Experimental results

Researchers measured Tl1.52Ba2CuO5.22 (polycrystal, as quenched) and found that its superconducting temperature is 66 K. Researchers measured Ca5C60 (onset) and found that its superconducting temperature is 8.4 K. Researchers measured GdBa2Cu3O7 (zero resistance) and found that its superconducting temperature is 92 K. Researchers measured Y0.999Gd0.001Ba2Cu3O6.53 (powder, slowly cooled from 650 C) and found that its superconducting temperature is 35 K. When Bi2Sr2CaCu2O8 (2212, oxygen content y not specified; entropy-conserving extrapolation) is measured, the superconducting temperature is 94.5 K. When Pb0.92Mo6S7.5 (Mo3Se4 type, rhombohedral) is measured, the superconducting temperature is 15.2 K. Researchers measured Li0.09ZrNCl (powder, YOF type) and found that its superconducting temperature is 14.2 K. When Ti0.81Mo0.19 (β) is measured, the superconducting temperature is 4 K. When Na2RbC60 (simple cubic) is measured, the superconducting temperature is 3.5 K. Researchers measured HgBa2Ca2Cu3O8 (approximate, normal pressure, unspecified excess oxygen (O8+x)) and found that its superconducting temperature is 135 K. Researchers measured UBe13 (unannealed) and found that its superconducting temperature is 0.85 K. When YBa2Cu2.9Ni0.1O6.93 (ceramic, annealed 800 C in N2, then reoxygenated) is measured, the superconducting temperature is 70 K. Researchers measured Nb3Bi (Pm-3n, A15, high temperature and pressure phase) and found that its superconducting temperature is 3.05 K. When RuSr2GdCu2O8 (1212 triple perovskite, approximate) is measured, the superconducting temperature is 30 K. When AuGa2 (Fm-3m, fluorite, transition midpoint, nominal composition, minor second phase) is measured, the superconducting temperature is 1.09 K. Researchers measured YbGa1.15Si0.85 (P6/mmm, polycrystal, AlB2 type, onset) and found that its superconducting temperature is 2.5 K.